K3GeS3(OH)(H2O) is a wide-gap material. Its forbidden gap is 3.7 eV. The forbidden gap of AsI3(S8)3 is 2.31 eV. The forbidden gap is 3.54 eV in SrEr2S4, against 2.43 eV in K2Ag2Sn2S6. The conduction band of Na2ZnSn2S6 lies around 2.71 eV above its valence band. Take the forbidden gap of Ga2Sn2S5 to be around 2.14 eV. La(OH)SO4 is characterized by a forbidden gap of about 5.18 eV. The forbidden gap of platinum disulphide is approximately 0.95 eV. Going from Tl3TaS4 to Li2ZnSnS4, the forbidden gap rises from 2.6 eV to 2.87 eV.